Values from experiment

According to lab measurements, SiO2 (amorphous, fused silica, 1273 K) has a thermal conductivity of 2.5 W/(m K). According to lab measurements, Si (film, polycrystalline film) has a thermal conductivity of 13 W/(m K). According to lab measurements, C (Fd-3m, diamond, type Ia) has a thermal conductivity of 900 W/(m K). In the laboratory, Al2O3 (R-3c, sapphire, 298 K) shows a thermal conductivity of 37 W/(m K).